Values from experiment

- Fe (bcc, for C): activation energy of diffusion (experimental) 87 kJ/mol
- Al2O3 (lattice diffusion, undoped, for O): activation energy of diffusion (experimental) 636 kJ/mol
- Tl (P63/mmc, α, for Tl, in the basal plane, 420 to 500 K): activation energy of diffusion (experimental) 95 kJ/mol
- FeAl (Pm-3m, B2, approximate composition, for Zn): activation energy of diffusion (experimental) 251 kJ/mol